Experimental results

Q: What magnetic order has been measured for SrMnO3 (perovskite, bulk)?
A: antiferromagnetic.

Q: What magnetic order has been measured for NdCrO3 (no net moment below 35 K, canted above)?
A: antiferromagnetic.

Task: give the experimental result for TbSb (type-II antiferromagnet).
Answer: magnetic order antiferromagnetic

Q: What magnetic order has been measured for Fe9(PO4)O8?
A: antiferromagnetic.

Q: What magnetic order has been measured for Ni2SiO4 (olivine)?
A: antiferromagnetic.

Q: What magnetic order has been measured for Nd (P63/mmc, double hcp, sinusoidal)?
A: antiferromagnetic.

Q: What magnetic order has been measured for Cu0.5Co0.5Fe1.99Gd0.01O4 (powder, spinel, 298 K)?
A: ferrimagnetic.

Q: What magnetic order has been measured for CsMnCl3(H2O)2 (1.5 K)?
A: antiferromagnetic.

Q: What magnetic order has been measured for FeSiO3 (ferrosilite, orthopyroxene)?
A: antiferromagnetic.

Q: What magnetic order has been measured for ErCl3(H2O)6?
A: ferromagnetic.

Q: What magnetic order has been measured for Mn(ReO4)2?
A: antiferromagnetic.

Task: give the experimental result for Pr0.5Ca0.5Mn0.97Ru0.03O3.
Answer: magnetic order ferromagnetic

Task: give the experimental result for Pd36Fe44P20 (amorphous).
Answer: magnetic order ferromagnetic

Task: give the experimental result for Gd2O2Bi (polycrystal).
Answer: magnetic order antiferromagnetic

Q: What magnetic order has been measured for Fe2SiO4 (fayalite, synthetic, low temperature)?
A: antiferromagnetic.

Task: give the experimental result for Dy2O3 (cubic (C)).
Answer: magnetic order antiferromagnetic